| formula | second-harmonic coefficient [pm/V], experimental |
|---|---|
| LiTaO3 (at 852 nm, d33, absolute value) | 15.1 |
| BaZnF4 (at 1060 nm, d31) | 0.008 |
| KNbO3 (at 1064 nm, d24, relative measurement) | 13 |
| GaAs (at 1064 nm, d36, absolute value) | 170 |
| KNbO3 (d32) | -12.1 |
| Ba2NaNb5O15 (at 1064.2 nm, d31) | -14.55 |
| Ba2NaNb5O15 (at 1064.2 nm, d15, point group mm2) | -12.8 |
| RbTiOPO4 (mm2, d15, fundamental 1064 nm where available) | 2 |
| LiNbO3 (at 852 nm, d31, absolute value, doped 5 mol% MgO) | 4.9 |
| BaB2O4 (at 1064 nm, d211) | 2.3 |
| CdSe (point group 6mm, d31) | 19 |
| KTiOAsO4 (d15) | 2.24 |
| BiB3O6 (at 1079.5 nm, d21) | 2.3 |
| KH2PO4 (at 1064 nm, d14) | 0.4 |
| KNbO3 (at 1064 nm, d31, relative measurement) | 8.9 |
| LiTaO3 (at 1064 nm, d31) | 0.85 |